Some typical values of the band gap are 3.21 eV for LaCrO3 and 0 eV for Cr3C2.